Laboratory data

As measured, Al0.48In0.52As (n-type) is found to have a Schottky barrier for electrons of 0.8 eV.
As measured, GaN (with Ti) is found to have a Schottky barrier for electrons of 0.63 eV.